Values from experiment

Experiment gives GeI4 a melting point of 145 °C.